Table 5. Band gap of some solids
Material	E_g (eV)
CdSnO3	3.0
Sr3Ge2O4Se3	2.96
Gd3Al5O12	5.87
Na0.5Bi2.5Nb2O9	3.46
ZrV2O7	2.05
Sr2Ta2O7	4.6